Laboratory data

- Pb0.63Sn0.37Te (2.3e+20 carriers per cm³, electric susceptibility mass, p-type, 77 K): hole mass (measured) 0.453 m_e
- ZnO (P63mc, wurtzite, along c, 300 K): hole mass (measured) 0.59 m_e
- PbS (Fm-3m, rock salt, transverse, 77 K): hole mass (measured) 0.1 m_e
- InP (density-of-states, 298 K): hole mass (measured) 0.6 m_e